Reported measurements

- CuZn (β-brass): elastic constant C11 (measured) 129 GPa
- LiCl (cubic, 295 K): elastic constant C11 (measured) 49 GPa
- RbF: elastic constant C11 (measured) 66 GPa
- CaF2 (693 K): elastic constant C11 (measured) 157 GPa
- CaCO3 (R-3c, calcite, 298 K): elastic constant C11 (measured) 137 GPa
- MgO (cubic, 298 K): elastic constant C11 (measured) 298 GPa
- SiO2 (α, 298 K): elastic constant C11 (measured) 87 GPa
- SiC (4H, 298 K): elastic constant C11 (measured) 507 GPa
- Ta (Im-3m, bcc, adiabatic, 298 K): elastic constant C11 (measured) 266 GPa
- NaCl (cubic, adiabatic, 298 K): elastic constant C11 (measured) 49 GPa
- MgO: elastic constant C11 (measured) 306 GPa
- GaP: elastic constant C11 (measured) 144 GPa
- Cu (cubic): elastic constant C11 (measured) 166 GPa
- CoO (cubic, 298 K): elastic constant C11 (measured) 261 GPa
- CdTe (cubic, 77 K): elastic constant C11 (measured) 56 GPa
- KBr (cubic, 298 K): elastic constant C11 (measured) 34 GPa